Experiments find that SiO2 (quartz, 298 K) has a Young's modulus of 110 GPa.
Experiment gives Al2O3 (R-3c, sapphire, filament, along filament axis, 298 K) a Young's modulus of 470 GPa.